Laboratory data

In the laboratory, ZnS (P63mc, wurtzite, r13) shows a Pockels coefficient of 0.9 pm/V. According to lab measurements, InP (F-43m, at 1208 nm, zincblende, r41, unclamped) has a Pockels coefficient of -1.49 pm/V.